Reported measurements

## Ti (at 600 nm, electron-beam melted, polished, rms roughness 0.18 um, 298 K)
Measured results
reflectance: 40 %